MgSiO3 (enstatite (orthorhombic)) by measurement -> elastic constant C55 76 GPa
Al2SiO4F2 (topaz) by measurement -> elastic constant C55 133 GPa
Be (hexagonal, 300 K) by measurement -> elastic constant C55 162 GPa
CaB2Si2O8 (danburite, 298 K) by measurement -> elastic constant C55 60 GPa
Mn2SiO4 (400 K) by measurement -> elastic constant C55 54 GPa
Bi2Mn4O10 (mullite-type, 298 K) by measurement -> elastic constant C55 56 GPa
NH4LiSO4 (II, 295.15 K) by measurement -> elastic constant C55 9.9 GPa
Li2SO4(H2O) (293 K) by measurement -> elastic constant C55 16 GPa
Li2GeO3 (293 K) by measurement -> elastic constant C55 50 GPa
Mg0.94Fe0.06SiO3 (orthorhombic pyroxene, 298 K) by measurement -> elastic constant C55 76 GPa
Na0.396K0.005Mg0.537Ca0.550Fe0.072Cr0.022Ti0.007Mn0.001Al0.433Si1.971O6 (omphacite, hydrous, ~710 ppm water, 298 K) by measurement -> elastic constant C55 71 GPa
NaMgF3 (perovskite (orthorhombic), 298 K) by measurement -> elastic constant C55 45 GPa